Task: give the experimental result for ZnHg4O4(CrO4) (P-1, X-ray density, 298 K).
Answer: density 8.6 g/cm³

Q: What density has been measured for CsClO3 (293 K)?
A: 3.6 g/cm³.

Q: What density has been measured for Ag0.952Cd0.048?
A: 10 g/cm³.

Q: What density has been measured for GeI4 (cubic, 298 K)?
A: 4.4 g/cm³.

Q: What density has been measured for Cu2CdSnS4 (I-42m, stannite, 300 K)?
A: 4.8 g/cm³.

Task: give the experimental result for Ni9Sn2S2 (tetragonal, 173 K).
Answer: density 8 g/cm³

Task: give the experimental result for Mg (hcp, given as relative density).
Answer: density 1.7 g/cm³

Q: What density has been measured for ZnS (F-43m, zincblende, 300 K)?
A: 4.1 g/cm³.

Task: give the experimental result for TlBr (cubic, 298 K).
Answer: density 7.6 g/cm³

Task: give the experimental result for Mn (cubic, 293 K).
Answer: density 7.5 g/cm³

Task: give the experimental result for CuSe (hexagonal).
Answer: density 6 g/cm³

Q: What density has been measured for Mn3Al2Si3O12 (spessartite garnet)?
A: 4.2 g/cm³.